[experimental] Tl4Ge4Se10 (C2/c, Tl4Ge4S10 type, mean, for Ge-Se): bond length = 2.36 Å
[experimental] CuScO2 (delafossite, shortest Cu-Cu distance in the layer, not the Cu-O bond, for Cu-Cu): bond length = 3.21 Å
[experimental] Rb(UO2)(NO3)3 (short bond in uranyl group, for U-O): bond length = 1.78 Å
[experimental] SrTiO3 (for Ti-O): bond length = 1.95 Å